Measured properties

(ZrO2)0.98(Y2O3)0.02 (ceramic, pulsed current sintered 1500 C 1 min, 99.1% dense, minor Al2O3) | measured | Young's modulus 209 GPa
Bi (polycrystal, annealed, commercial purity) | measured | Young's modulus 32 GPa
Al2O3 (sample density 3.8 g/cm3, 293 K) | measured | Young's modulus 350 GPa
Zr | measured | Young's modulus 88 GPa
SiC (ceramic, direct-sintered, density 3.15 g/cm3, 298 K) | measured | Young's modulus 410 GPa
SiC (F-43m, film, 3C, epitaxial on Si(100), 50 nm indentation depth) | measured | Young's modulus 395 GPa
Ta2O5 (film, ion beam sputtered on Si) | measured | Young's modulus 160 GPa
Ni (polycrystal, nanocrystalline electrodeposit, grain size 167 nm) | measured | Young's modulus 210 GPa
Bi (polycrystal, as cast, 298 K) | measured | Young's modulus 34 GPa
Ag (typical bulk value) | measured | Young's modulus 80 GPa
Cr (whisker, along its axis) | measured | Young's modulus 240 GPa
Si3N4 (ceramic, hot-pressed at 1700 C, mostly β with some α, glassy grain boundary phase) | measured | Young's modulus 326 GPa
Ca5(PO4)3(OH) (ceramic, hydroxyapatite, high-density polycrystal) | measured | Young's modulus 100 GPa
Mg (fibre or wire) | measured | Young's modulus 41 GPa
Ni | measured | Young's modulus 205 GPa
ZnS (polycrystal, hot-pressed) | measured | Young's modulus 96 GPa